{"formula": "FeO (zero-pressure value from fit to data up to 96 GPa and 900 K)", "source": "measured", "pressure derivative of the bulk modulus": 4.3}
{"formula": "Mg2SiO4 (polycrystal, wadsleyite, adiabatic, finite-strain fit)", "source": "measured", "pressure derivative of the bulk modulus": 4.2}
{"formula": "InAs (Fm-3m, rock-salt, high-pressure phase, extrapolated to zero pressure)", "source": "measured", "pressure derivative of the bulk modulus": 7.3}
{"formula": "MgO (Fm-3m, periclase, adiabatic)", "source": "measured", "pressure derivative of the bulk modulus": 4.5}
{"formula": "Mg0.88Fe0.12SiO3 (perovskite, isothermal, fit includes earlier MgSiO3 data to 10 GPa, 298 K)", "source": "measured", "pressure derivative of the bulk modulus": 3.9}
{"formula": "Zn0.53Mg0.47Se (P63mc, wurtzite)", "source": "measured", "pressure derivative of the bulk modulus": 4.86}
{"formula": "Bi", "source": "measured", "pressure derivative of the bulk modulus": 5.7}
{"formula": "KCl (298 K)", "source": "measured", "pressure derivative of the bulk modulus": 5.4}
{"formula": "MnS (powder, alabandite, isothermal)", "source": "measured", "pressure derivative of the bulk modulus": 4.2}
{"formula": "Xe (Fm-3m, fcc)", "source": "measured", "pressure derivative of the bulk modulus": 5.5}
{"formula": "KBr (Fm-3m, rock salt, adiabatic modulus, 300 K)", "source": "measured", "pressure derivative of the bulk modulus": 5.38}
{"formula": "FeF2 (P42/mnm, rutile)", "source": "measured", "pressure derivative of the bulk modulus": 4.65}
{"formula": "CsCdF3 (Pm-3m, cubic perovskite, adiabatic modulus, isothermal pressure derivative, 298 K)", "source": "measured", "pressure derivative of the bulk modulus": 6.1}
{"formula": "MgO (Fm-3m, periclase)", "source": "measured", "pressure derivative of the bulk modulus": 4.5}
{"formula": "Ti0.716Al0.284 (P63/mmc, α2)", "source": "measured", "pressure derivative of the bulk modulus": 3.6}
{"formula": "AlN (4-coordinated)", "source": "measured", "pressure derivative of the bulk modulus": 4.4}
{"formula": "NaCl (isothermal)", "source": "measured", "pressure derivative of the bulk modulus": 4.92}
{"formula": "Mg1.86Fe0.14SiO4 (olivine)", "source": "measured", "pressure derivative of the bulk modulus": 5.1}
{"formula": "Mn2O3", "source": "measured", "pressure derivative of the bulk modulus": 7.35}
{"formula": "KI", "source": "measured", "pressure derivative of the bulk modulus": 5.4}
{"formula": "BeO (P63mc, bromellite)", "source": "measured", "pressure derivative of the bulk modulus": 5.5}
{"formula": "PbO", "source": "measured", "pressure derivative of the bulk modulus": 7}
{"formula": "MgSiO3 (R-3, akimotoite, isothermal, from P-V-T fit)", "source": "measured", "pressure derivative of the bulk modulus": 5.1}
{"formula": "AgCl0.195Br0.805", "source": "measured", "pressure derivative of the bulk modulus": 6.895}